ZrW2O8 (from Debye T^3 law, 1.8-2.6 K, calorimetric) | measured | Debye temperature 311 K
Ag (calorimetric) | measured | Debye temperature 237 K
Cd (from heat capacity at moderate temperatures, calorimetric) | measured | Debye temperature 164 K
Ga2O3 (β, Debye model fit, Sn-doped, calorimetric) | measured | Debye temperature 738 K
Mg1.6Fe0.4SiO4 (Pnma, olivine (α), mean over 350-700 K, from heat capacity, calorimetric, 350 to 700 K) | measured | Debye temperature 885 K
Na (mean value fitted over temperature range, calorimetric, 50 to 240 K) | measured | Debye temperature 172 K
Ag (low-temperature limit, calorimetric) | measured | Debye temperature 227 K
CdIn2S4 (effective value from heat capacity at this temperature, calorimetric, 80 K) | measured | Debye temperature 320 K
I (fitted to heat capacity curve, calorimetric) | measured | Debye temperature 106 K
Mn (298 K) | measured | Debye temperature 363 K
Sc (P63/mmc, α, hcp, at 0 K) | measured | Debye temperature 345.3 K
LiTi2O4 (spinel, calorimetric, 10 K) | measured | Debye temperature 685 K
Pb (low-temperature limit, calorimetric, 0 K) | measured | Debye temperature 105 K
Al (derived from measured sound speeds, elastic) | measured | Debye temperature 403 K
Fe (bulk Fe, approximate value) | measured | Debye temperature 467 K
CdS (approximate high-temperature limit, calorimetric) | measured | Debye temperature 365 K
Nb3Ir (Pm-3n, A15) | measured | Debye temperature 377 K
Te (from heat capacity near T = half theta, calorimetric) | measured | Debye temperature 130 K
Mo0.6Re0.4 (β (bcc), calorimetric) | measured | Debye temperature 340 K
Au (Debye fit to heat capacity where Cv is about half the Dulong-Petit value, calorimetric) | measured | Debye temperature 170 K
RbCl (from measurements near half the Debye temperature) | measured | Debye temperature 194 K
Al (calorimetric, 19 to 773 K) | measured | Debye temperature 398 K
F2 (solid, from low-temperature heat capacity, calorimetric) | measured | Debye temperature 100 K
Pt (extrapolated to infinite temperature) | measured | Debye temperature 233 K
UN | measured | Debye temperature 232 K
NaCl (elastic) | measured | Debye temperature 321.9 K
V | measured | Debye temperature 390 K
Ta (from specific heat between 1/3 and 2/3 of theta, calorimetric) | measured | Debye temperature 245 K
C (Fd-3m, diamond, Debye fit near T/theta = 0.3, calorimetric) | measured | Debye temperature 2050 K
Tl (Debye fit where cv is half the Dulong-Petit value, calorimetric) | measured | Debye temperature 96 K
BeO (approximate) | measured | Debye temperature 1173 K
AgBr (Debye fit near T/theta = 0.3, calorimetric) | measured | Debye temperature 140 K